Values from experiment

Tm (P63/mmc, hcp) | lab-measured | Vickers hardness 48 kgf/mm²
Ag3AsS3 (proustite) | lab-measured | Vickers hardness 123 kgf/mm²